Rb4Pb(PSe4)2 (E_g = 2.22 eV) is a semiconductor. What is the band gap of Pb2Nb2Se4O15? It is around 3.15 eV. PbTe exhibits a band gap of 0.31 eV. La2PbSe4 is characterized by a band gap of about 1.26 eV. What is the band gap of Pb3Zr5? It has none, as it is a metal. For Pb3Na, the band gap is zero.